Reported measurements

PbS by measurement -> melting point 1386.5 K
ZnSiAs2 (I-42d) by measurement -> melting point 1370 K
CaFeSiO4 by measurement -> melting point 1483 K
CoSi by measurement -> melting point 1700 K